Measured properties

## TlBr0.5I0.5 (293 K)
Measured results
elastic constant C12: 13.6 GPa

## Fe (cubic)
Measured results
elastic constant C12: 136 GPa

## SnTe (cubic, 293 K)
Measured results
elastic constant C12: 2.1 GPa

## Cu (293 K)
Measured results
elastic constant C12: 121.4 GPa

## CaSO4(H2O)2 (gypsum, 298 K)
Measured results
elastic constant C12: 38 GPa

## KCN
Measured results
elastic constant C12: 11.8 GPa

## Ge (Fd-3m, A4, adiabatic, 298 K)
Measured results
elastic constant C12: 48.3 GPa

## InAs (F-43m, zincblende)
Measured results
elastic constant C12: 46.4 GPa

## Ag
Measured results
elastic constant C12: 89.4 GPa

## Mg3Al2Si3O12 (pyrope, garnet, 298 K)
Measured results
elastic constant C12: 117 GPa

## Tl (hexagonal, adiabatic, 298 K)
Measured results
elastic constant C12: 35.4 GPa

## GaP (cubic, 300 K)
Measured results
elastic constant C12: 62.53 GPa